{"formula": "Pb2SiO4 (amorphous, glass, 298.16 K)", "source": "lab-measured", "formation enthalpy [kJ/mol]": -1294}
{"formula": "K2Se (298 K)", "source": "lab-measured", "formation enthalpy [kJ/mol]": -395}
{"formula": "Ba(OH)2 (298 K)", "source": "lab-measured", "formation enthalpy [kJ/mol]": -946}
{"formula": "MoSi2 (298 K)", "source": "lab-measured", "formation enthalpy [kJ/mol]": -131.9}
{"formula": "ThB4", "source": "lab-measured", "formation enthalpy [kJ/mol]": -218}
{"formula": "NbO2 (298 K)", "source": "lab-measured", "formation enthalpy [kJ/mol]": -799}
{"formula": "PrCl3(H2O)7 (triclinic)", "source": "lab-measured", "formation enthalpy [kJ/mol]": -3184}
{"formula": "ZrCl3", "source": "lab-measured", "formation enthalpy [kJ/mol]": -719.6}
{"formula": "PbSe (298.15 K)", "source": "lab-measured", "formation enthalpy [kJ/mol]": -98.5}
{"formula": "Fe3O4 (298 K)", "source": "lab-measured", "formation enthalpy [kJ/mol]": -1110}
{"formula": "CsNH2 (tetragonal)", "source": "lab-measured", "formation enthalpy [kJ/mol]": -119}
{"formula": "Sb2S3 (orange)", "source": "lab-measured", "formation enthalpy [kJ/mol]": -147.3}
{"formula": "ZnSiO3 (298 K)", "source": "lab-measured", "formation enthalpy [kJ/mol]": -1232}
{"formula": "BaSO4 (298.15 K)", "source": "lab-measured", "formation enthalpy [kJ/mol]": -1465}
{"formula": "NiSO4 (298 K)", "source": "lab-measured", "formation enthalpy [kJ/mol]": -873.6}
{"formula": "MnS (amorphous, pink precipitate, 298 K)", "source": "lab-measured", "formation enthalpy [kJ/mol]": -213.8}
{"formula": "MnSO4(H2O)1 (szmikite, 298.15 K)", "source": "lab-measured", "formation enthalpy [kJ/mol]": -1375}
{"formula": "B2O3 (hexagonal, 298 K)", "source": "lab-measured", "formation enthalpy [kJ/mol]": -1273.5}
{"formula": "Te3O3(PO4)2 (298 K)", "source": "lab-measured", "formation enthalpy [kJ/mol]": -2594.4}
{"formula": "Be(OH)2 (alpha, 298 K)", "source": "lab-measured", "formation enthalpy [kJ/mol]": -907.1}
{"formula": "Al2Te3 (hexagonal, 298 K)", "source": "lab-measured", "formation enthalpy [kJ/mol]": -318.8}
{"formula": "AgI (iodyrite, 298.15 K)", "source": "lab-measured", "formation enthalpy [kJ/mol]": -62.01}
{"formula": "Ca(N3)2", "source": "lab-measured", "formation enthalpy [kJ/mol]": 14.6}
{"formula": "U4O9 (cubic, 298 K)", "source": "lab-measured", "formation enthalpy [kJ/mol]": -4510}
{"formula": "BeSO4 (tetragonal)", "source": "lab-measured", "formation enthalpy [kJ/mol]": -1205}
{"formula": "NiO (298 K)", "source": "lab-measured", "formation enthalpy [kJ/mol]": -248.58}
{"formula": "KHCO3 (298 K)", "source": "lab-measured", "formation enthalpy [kJ/mol]": -963.2}
{"formula": "FeBr2 (298 K)", "source": "lab-measured", "formation enthalpy [kJ/mol]": -250}
{"formula": "CsH (Fm-3m, NaCl type, 298 K)", "source": "lab-measured", "formation enthalpy [kJ/mol]": -49.8}
{"formula": "Cu2O (cuprite, 298 K)", "source": "lab-measured", "formation enthalpy [kJ/mol]": -168.6}
{"formula": "ReI3 (298 K)", "source": "lab-measured", "formation enthalpy [kJ/mol]": -10}
{"formula": "CeC2 (298 K)", "source": "lab-measured", "formation enthalpy [kJ/mol]": -88.7}